Laboratory data

formula & method & diffusion prefactor D0 [cm²/s] \\
\hline
Be (for H, 473 to 1273 K) & experiment & 2.3e-07 \\